According to lab measurements, Fe (δ, for Si) has an activation energy of diffusion of 2.5777 eV.

According to lab measurements, Ge (for P) has an activation energy of diffusion of 2.5 eV.

In the laboratory, Si (intrinsic, for Si, 1493 to 1673 K) shows an activation energy of diffusion of 4.86 eV.

According to lab measurements, Si (intrinsic diffusivity, negatively charged vacancy component, for As) has an activation energy of diffusion of 4.1 eV.

In the laboratory, AgBr (for Ag, 618 to 683 K) shows an activation energy of diffusion of 1.1 eV.

According to lab measurements, SiC (from vapor phase, for Al) has an activation energy of diffusion of 6.1 eV.

In the laboratory, W (for W) shows an activation energy of diffusion of 5.47 eV.

According to lab measurements, ZnS (powder, reagent grade, mainly wurtzite, possibly 20% sphalerite, for Zn, 993 to 1233 K) has an activation energy of diffusion of 2.7 eV.

In the laboratory, Ti (for O) shows an activation energy of diffusion of 2.21 eV.

In the laboratory, GaP (for S, 1393 to 1578 K) shows an activation energy of diffusion of 4.7 eV.

In the laboratory, Lu (P63/mmc, polycrystal, hcp, for D) shows an activation energy of diffusion of 0.63 eV.

In the laboratory, InAs (bulk section of profile, for Au, 873 to 1163 K) shows an activation energy of diffusion of 0.65 eV.